Experimental results

As measured, GaSb (F-43m, zincblende, direct, 300 K) is found to have a band gap of 0.78 eV.
AgNbO3 (perovskite) was studied experimentally, and its band gap equals 2.86 eV.
Si (thermal gap, extrapolated to 0 K, 0 K) was studied experimentally, and its band gap equals 1.21 eV.
As measured, CdGa2Se4 (I-4, indirect, photoconductivity) is found to have a band gap of 2.2 eV.
In0.5Al0.5P was studied experimentally, and its band gap equals 2.35 eV.
As measured, CdS (cubic, 298 K) is found to have a band gap of 2.5 eV.
Na8Eu2(Ge2S6)2 (monoclinic) was studied experimentally, and its band gap equals 2.15 eV.
SiC (15R1 (cchch stacking)) was studied experimentally, and its band gap equals 2.99 eV.
GaP (F-43m, zincblende, 0 K) was studied experimentally, and its band gap equals 2.29 eV.
CuInSe2 (I-42d, chalcopyrite, 77 K) was studied experimentally, and its band gap equals 1.04 eV.
Mg3Sb2 was studied experimentally, and its band gap equals 0.8 eV.
As measured, CdSnO3 (R-3, ilmenite) is found to have a band gap of 3.07 eV.
AlSb (indirect, extrapolated to 0 K, 0 K) was studied experimentally, and its band gap equals 1.69 eV.
As measured, GaSb (F-43m, zincblende, direct, thermal gap, 300 K) is found to have a band gap of 0.67 eV.
As measured, SmS (Fm-3m, rocksalt, n-type, semiconducting phase) is found to have a band gap of 0.15 eV.
As measured, Si (intrinsic, pure, 300 K) is found to have a band gap of 1.14 eV.
As measured, Cu2O (0 K) is found to have a band gap of 2.2 eV.
ZnTe (298 K) was studied experimentally, and its band gap equals 2.23 eV.
As measured, HgI2 is found to have a band gap of 2.1 eV.
GaSb (direct, 0 K) was studied experimentally, and its band gap equals 0.81 eV.
As measured, CsI is found to have a band gap of 6.4 eV.
As measured, Si (Fd-3m, diamond) is found to have a band gap of 1.14 eV.
As measured, Si (indirect, approximate, 298 K) is found to have a band gap of 1.1 eV.
As measured, SbSeI (Pnma, SbSI type) is found to have a band gap of 1.61 eV.
As measured, Fe2O3 (powder, γ (maghemite)) is found to have a band gap of 2.03 eV.
AgBr (indirect, approximate, absorption edge fit, 1.8 K) was studied experimentally, and its band gap equals 2.71 eV.
As measured, PbSe (direct, at L point, 298 K) is found to have a band gap of 0.29 eV.
As measured, Ga2O3 is found to have a band gap of 4.98 eV.
As measured, ZnTe (approximate) is found to have a band gap of 2.2 eV.
As measured, InN (P63mc, wurtzite, 300 K) is found to have a band gap of 0.61 eV.
FeSi (approximate value, correlation-induced gap) was studied experimentally, and its band gap equals 0.04 eV.
As measured, RbI (Fm-3m, rock salt, mostly low-temperature values) is found to have a band gap of 6.3 eV.